Reported measurements

- CrF2 (distorted rutile, four short bonds of distorted octahedron, for Cr-F): bond length (measured) 2 Å
- U (for U-U, 298 K): bond length (measured) 2.8 Å
- Li2S (antifluorite, for Li-S): bond length (measured) 2.5 Å
- P (Cmce, orthorhombic black, shorter of two bond lengths, for P-P): bond length (measured) 2.2 Å
- Er3Fe5O12 (Ia-3d, garnet, longer of two R-O distances, for Er-O, 673 K): bond length (measured) 2.4 Å
- BaNiO2 (shorter of two Ba-O distances, for Ba-O): bond length (measured) 2.8 Å
- YC2 (tetragonal bicarbide, for C-C): bond length (measured) 1.3 Å
- Mn3Al2Si3O12 (Ia-3d, garnet, tetrahedral Z site, for Si-O): bond length (measured) 1.6 Å
- RbFeS2 (C2/c, intra-chain Fe-Fe distance, uniform, for Fe-Fe): bond length (measured) 2.7 Å
- Mg2GeO4 (Pnma, olivine type, T-O(3) bond of tetrahedron, for Ge-O): bond length (measured) 1.8 Å
- CuScO2 (R-3m, delafossite, for Cu-O): bond length (measured) 1.8 Å
- CaNi(CN)4(H2O)5 (C1 site, for Ni-C): bond length (measured) 1.9 Å